Values from experiment

By experiment, one obtains for Be (in the basal plane, 600 K) a linear thermal expansion coefficient of 18 10⁻⁶/K.

Measurements on Y2O3 (Ia-3, C-type rare earth, approximate common value for several sesquioxides, 933 to 1803 K) yield a linear thermal expansion coefficient of 9.4 10⁻⁶/K.